Laboratory data

V2O3 (R-3c, corundum, shortest metal-metal distance, for V-V, along c) | experimental | bond length 2.7 Å
Sn (β, for Sn-Sn) | experimental | bond length 3.022 Å
CaGeO3 (garnet, average, 8-coordinated Ca, for Ca-O) | experimental | bond length 2.47 Å
Ta6I14 (average M-M distance within the M6 cluster, for Ta-Ta) | experimental | bond length 2.9 Å
Sn (tetrahedrally bonded form, for Sn-Sn) | experimental | bond length 2.8 Å
SiO2 (Cc, α-tridymite, Si10 site, mean over SiO4 tetrahedron, for Si-O) | experimental | bond length 1.588 Å
Cs2S6 (remaining bonds of S6 chain, approximate, for S-S) | experimental | bond length 2.1 Å
NdN (Fm-3m, NaCl type (B1), for Nd-N) | experimental | bond length 2.562 Å
Fe2.7Mn0.3C (Pnma, cementite, shortest of several C-Fe distances, for C-Fe) | experimental | bond length 1.96 Å
ZnS (P63mc, wurtzite, for Zn-S) | experimental | bond length 2.35 Å